Measured properties

| compound | superconducting temperature [K], measured |
|---|---|
| TmBa2Cu3O7 (Pmmm, ceramic, orthorhombic YBa2Cu3O7 type, zero resistance) | 91 |
| Mo0.2Re0.2Ru0.2Ir0.2Pt0.2 (polycrystal, hcp, 50% resistive transition) | 1.06 |
| Eu1.2Ba1.8Cu3O7.18 (tetragonal 1-2-3, onset) | 56 |
| YBa2Cu3O7 (powder) | 92.5 |
| LaMo6Se8 | 10.8 |
| Mo0.1Re0.1Ru0.55Rh0.1Ti0.15 (P63/mmc, hcp) | 2.1 |
| UPt3 (approximate, upper of two zero-field transitions) | 0.5 |
| V3Si0.4Ge0.6 (Pm-3n, Cr3Si type) | 7.2 |